Measured properties

Al(OH)3 (at 589.6 nm, bayerite, microcrystalline) | measured | refractive index 1.6
CdFe2O4 (at 589 nm) | measured | refractive index 2.4
GaN (P63mc, at 360 nm, wurtzite, near band-gap wavelength) | measured | refractive index 2.6
CaCO3 (R-3c, at 500 nm, calcite, in the basal plane) | measured | refractive index 1.7
Mg2Si3O8(H2O)2 (at 589 nm, sepiolite, least principal value) | measured | refractive index 1.5
CoSi2 (Fm-3m, film, at 1550 nm, fluorite, epitaxial MBE film) | measured | refractive index 0.97
CaTiO3 (at 589 nm, perovskite, mineral, mean index) | measured | refractive index 2.3
ZrO2 (film, at 1500 nm, indicative, varies with preparation) | measured | refractive index 2
Ca2Si3O8(H2O)2 (at 589 nm, gyrolite, least principal value) | measured | refractive index 1.5
Mg0.4Fe1.6SiO4 (Pnma, at 589 nm, olivine, middle principal value) | measured | refractive index 1.8
Na2Ti2Si2O9 (at 589 nm, lorenzenite, greatest principal value) | measured | refractive index 2
Cs2SO4 (at 589 nm, orthorhombic, greatest principal value, 298 K) | measured | refractive index 1.6
CaSiO3 (at 589 nm, wollastonite) | measured | refractive index 1.6
AsI3 (at 589 nm, hexagonal, approximate, along c) | measured | refractive index 2.2
NaKSO4 (at 589 nm, aphthitalite, in the basal plane) | measured | refractive index 1.5
LiNbO3 (at 800 nm, along c) | measured | refractive index 2.2